As measured, ErCu2In (Fm-3m, L2_1 (Heusler), for Er) is found to have an effective paramagnetic moment of 9.6 μB. YCo3AlB (for Co) was studied experimentally, and its effective paramagnetic moment equals 1.5 μB. UPd2Al3 (Curie-Weiss fit above 500 K, for U, along [10-10]) was studied experimentally, and its effective paramagnetic moment equals 3.6 μB. As measured, ErRh4B4 (Curie-Weiss fit, for Er) is found to have an effective paramagnetic moment of 9.6 μB. EuRu4P12 (Im-3, filled skutterudite, for Eu) was studied experimentally, and its effective paramagnetic moment equals 7.8 μB. CuSO4 (for Cu) was studied experimentally, and its effective paramagnetic moment equals 2 μB. UPt3 (hexagonal, high-temperature Curie-like susceptibility, for U) was studied experimentally, and its effective paramagnetic moment equals 2.9 μB. As measured, CrCl2(H2O)4 (for Cr, 206.1 K) is found to have an effective paramagnetic moment of 4.9 μB.